Laboratory data

LiI (polycrystal, 523 to 623 K) was studied experimentally, and its activation energy of ionic conduction equals 0.92 eV.